- Ni(BrO3)2(H2O)6 (cubic): density (measured) 2.575 g/cm³
- CaH2 (orthorhombic, 298 K): density (measured) 1.902 g/cm³
- Ta2C (hexagonal, theoretical): density (measured) 15 g/cm³
- Fe3C: density (measured) 7.66 g/cm³
- GeI4: density (measured) 4.4 g/cm³
- KAlSiO4 (kaliophyllite, specific gravity): density (measured) 2.61 g/cm³
- Na2S(H2O)9 (298 K): density (measured) 1.43 g/cm³
- PbCO3 (Pnma, cerussite, from cell dimensions): density (measured) 6.582 g/cm³